NbSi2 (P6222, C40) by measurement -> density 5.5 g/cm³